Laboratory data

Na2S5 (orthorhombic) by measurement -> unit cell a = 7.651 Å, b = 14.504 Å, c = 5.843 Å
Yb (Im-3m, γ, bcc, phase stabilised by impurities, 1036 K) by measurement -> unit cell a = 4.44 Å
Bi2Sr2Dy1.64Ce0.36Cu2O10 (P4/nmm) by measurement -> unit cell a = 3.844 Å, c = 17.87 Å
NpF3 (P-3c1, powder, LaF3 type, along c) by measurement -> unit cell c = 7.288 Å
V5S8 (F2/m setting) by measurement -> unit cell a = 11.396 Å, b = 6.645 Å, c = 11.293 Å
FeAsO4(H2O)2 (scorodite) by measurement -> unit cell a = 10.32 Å, b = 10.03 Å, c = 8.94 Å
(NH4)4Mo8O26(H2O)4 (triclinic) by measurement -> unit cell b = 10.047 Å
(NH4)3ZrF7 (Fm-3m, cubic) by measurement -> unit cell a = 9.419 Å
NaBa3Mn4Si6O19(OH)3 (strakhovite) by measurement -> unit cell a = 23.41 Å, b = 12.266 Å, c = 7.181 Å
Ag3Al2(AsO4)3 (rhombohedral) by measurement -> unit cell a = 13.232 Å, c = 19.137 Å
KBi2 (cubic) by measurement -> unit cell a = 9.519 Å
MgPd (P4/mmm, CuAu I type (L1_0), primitive tetragonal cell) by measurement -> unit cell a = 3.03 Å